Reported measurements

As measured, Cd is found to have an elastic constant C13 of 38.3 GPa.

SiC (hexagonal, 298 K) was studied experimentally, and its elastic constant C13 equals 56 GPa.

As measured, Zn (P63/mmc, hcp, 298 K) is found to have an elastic constant C13 of 50.8 GPa.

As measured, Zr (P63/mmc, alpha, hcp, adiabatic, 292.85 K) is found to have an elastic constant C13 of 65.4 GPa.

Lu was studied experimentally, and its elastic constant C13 equals 28 GPa.

Te was studied experimentally, and its elastic constant C13 equals 24.5 GPa.

LaNi5 (hexagonal) was studied experimentally, and its elastic constant C13 equals 84.8 GPa.

As measured, Hg (rhombohedral, adiabatic, 83 K) is found to have an elastic constant C13 of 30.3 GPa.

Be (hexagonal) was studied experimentally, and its elastic constant C13 equals 11 GPa.

As measured, SiO2 (coesite, 298 K) is found to have an elastic constant C13 of 103 GPa.

CdS (hexagonal) was studied experimentally, and its elastic constant C13 equals 46.2 GPa.

SiC (α, hexagonal) was studied experimentally, and its elastic constant C13 equals 56 GPa.

Ba2Si2TiO8 (fresnoite, constant electric field, 298 K) was studied experimentally, and its elastic constant C13 equals 24 GPa.

As measured, Cd (hexagonal) is found to have an elastic constant C13 of 38.3 GPa.

SiO2 (α-quartz, 294 K) was studied experimentally, and its elastic constant C13 equals 11.8 GPa.

Sb (R-3m, α-As type) was studied experimentally, and its elastic constant C13 equals 27.6 GPa.

As measured, TeO2 (tetragonal, 298 K) is found to have an elastic constant C13 of 21.8 GPa.

As measured, Hf (298 K) is found to have an elastic constant C13 of 66.1 GPa.

Cd (300 K) was studied experimentally, and its elastic constant C13 equals 40.53 GPa.

As measured, Ba(NO2)2(H2O) (constant electric field) is found to have an elastic constant C13 of 17.8 GPa.

Ag3AsS3 (proustite) was studied experimentally, and its elastic constant C13 equals 30.4 GPa.

As measured, In (I4/mmm, body-centered tetragonal, adiabatic, 298 K) is found to have an elastic constant C13 of 41.5 GPa.